Reported measurements

formula, source, refractive index
"Cu(NO3)2 (at 589 nm, greatest principal value)", lab-measured, 1.734
"Pb3O4 (at 671 nm, minium, tetragonal)", lab-measured, 2.4
"CaTiSiO5 (at 589 nm, sphene, anisotropic crystal)", lab-measured, 1.91
"KClO4 (at 589 nm, middle principal value, 298 K)", lab-measured, 1.4737
"ZnTe (at 3410 nm, cubic, point group -43m)", lab-measured, 2.7
"NaAlSi3O8 (at 589 nm, albite, least principal value, 298 K)", lab-measured, 1.525
"LiNbO3 (at 1064 nm, 5 mol% MgO-doped, congruent melt, Li/Nb = 0.946, along c)", lab-measured, 2.1456
As2S3 (average index), lab-measured, 2.66
"RbI (at 589 nm, cubic, 298 K)", lab-measured, 1.6474
InSb, lab-measured, 3.95
"LiFePO4 (at 589 nm, triphylite, least principal value)", lab-measured, 1.696
"AgGaS2 (I-42d, at 10600 nm, chalcopyrite)", lab-measured, 2.32
"HBO2 (P-43n, at 589 nm, cubic, HBO2-I)", lab-measured, 1.619
"Rb2Ni(SO4)2(H2O)6 (at 486 nm, greatest principal value)", lab-measured, 1.511
"NaNO3 (at 668 nm, in the basal plane, 298 K)", lab-measured, 1.5783
"MgO (at 656.3 nm, 297.65 K)", lab-measured, 1.7334
"PbCuNd(CO3)3(OH)(H2O)1.5 (Pnma, at 589 nm, schuilingite-(Nd), greatest principal value)", lab-measured, 1.795
"As2S3 (amorphous, at 3300 nm)", lab-measured, 2.411
"Ca3Si2O7 (at 589 nm, rankinite, middle principal value)", lab-measured, 1.643
ZnSO4 (298 K), lab-measured, 1.658
"Cr (at 6890 nm, 298 K)", lab-measured, 8.73
"Nb0.67Ti0.33 (at 2000 nm, annealed 1200 C)", lab-measured, 4
"K2Mn(SO4)2(H2O)1.5 (at 589 nm, middle principal value)", lab-measured, 1.512
"SiO2 (amorphous, film, low-temperature CVD at 450 C)", lab-measured, 1.46